Reported measurements

In the laboratory, GaAs (doped, doping level misprinted in source, 298 K) shows a hole mobility of 330 cm²/(V s).

According to lab measurements, AlSb (near-intrinsic impurity level, 500 K) has a hole mobility of 150 cm²/(V s).

According to lab measurements, GaAs (2.3e+16 carriers per cm³, p-type, Ag-diffused, Hall) has a hole mobility of 415 cm²/(V s).

In the laboratory, InAs (F-43m, zincblende, 300 K) shows a hole mobility of 500 cm²/(V s).

According to lab measurements, SiC (P63mc, 4H, low doped) has a hole mobility of 120 cm²/(V s).

In the laboratory, In0.53Ga0.47As (298 K) shows a hole mobility of 400 cm²/(V s).

According to lab measurements, Mg3Sb2 (298 K) has a hole mobility of 82 cm²/(V s).

In the laboratory, CdTe (film, epitaxial layer, highest reported, low temperature) shows a hole mobility of 90 cm²/(V s).

According to lab measurements, Si (Fd-3m, diamond, approximate, 300 K) has a hole mobility of 370 cm²/(V s).

According to lab measurements, InP (F-43m, 1e+17 carriers per cm³, zincblende, 300 K) has a hole mobility of 150 cm²/(V s).

According to lab measurements, TlBr (cubic) has a hole mobility of 4 cm²/(V s).

According to lab measurements, Pb0.975K0.025Te0.70Se0.25S0.05 (7.7e+19 carriers per cm³, p-type, K-doped, Hall, 298 K) has a hole mobility of 166.44 cm²/(V s).

In the laboratory, GaN (film, 2.1e+17 carriers per cm³, p-type, Mg-doped, annealed at 850 C, Hall, 298 K) shows a hole mobility of 12 cm²/(V s).

According to lab measurements, Ge (Fd-3m, diamond) has a hole mobility of 1845 cm²/(V s).

According to lab measurements, Si (doping 1e16 cm-3, 298 K) has a hole mobility of 420 cm²/(V s).

According to lab measurements, Si0.939Ge0.061 (p-type, acceptors 1.3e16 cm-3, relaxed, drift, 300 K) has a hole mobility of 327 cm²/(V s).

According to lab measurements, GaAs (5e+18 carriers per cm³, Mg-implanted, p-type, at concentration peak, Hall, 300 K) has a hole mobility of 90 cm²/(V s).

In the laboratory, ZnO (film, 4e+17 carriers per cm³, p-type, As-doped) shows a hole mobility of 35 cm²/(V s).

In the laboratory, Cu2S (α, orthorhombic) shows a hole mobility of 5 cm²/(V s).

According to lab measurements, C (film, 2.5e+19 carriers per cm³, diamond, p-type, heavily boron-doped as-grown epilayer, Hall) has a hole mobility of 2.5 cm²/(V s).

According to lab measurements, Pb0.8Sn0.2Te (6e+19 carriers per cm³, p-type, 1.7e-3 at.% Ag, Hall, 77 K) has a hole mobility of 365 cm²/(V s).

In the laboratory, GaN (film, 3e+17 carriers per cm³, p-type, Mg-doped, annealed in N2 at 700 C) shows a hole mobility of 10 cm²/(V s).

In the laboratory, ZnO (film, 6e+17 carriers per cm³, p-type, Li-doped, on quartz) shows a hole mobility of 1.75 cm²/(V s).

In the laboratory, Cu2SnS3 (1e+18 carriers per cm³, p-type) shows a hole mobility of 80 cm²/(V s).

In the laboratory, GaSb (F-43m, 1e+19 carriers per cm³, zincblende, approximate, doping about 1e19 cm-3, 300 K) shows a hole mobility of 300 cm²/(V s).

In the laboratory, Ge (amorphous, film, 1e+18 carriers per cm³, p-type Hall sign, Hall) shows a hole mobility of 0.03 cm²/(V s).

In the laboratory, CuCrO2 (film, 2e+19 carriers per cm³, Mg-doped, 298 K) shows a hole mobility of 0.2 cm²/(V s).

According to lab measurements, Ge (300 K) has a hole mobility of 1850 cm²/(V s).

According to lab measurements, GaP (F-43m, zinc blende, highest observed, strongly compensated sample, 298 K) has a hole mobility of 150 cm²/(V s).

According to lab measurements, Si (p-type, compensated, total dopant density 1e16 cm-3, read from chart, 300 K) has a hole mobility of 410 cm²/(V s).

In the laboratory, GaSb (highest experimental value, Hall, 77 K) shows a hole mobility of 6000 cm²/(V s).

According to lab measurements, LiZnP (F-43m) has a hole mobility of 25 cm²/(V s).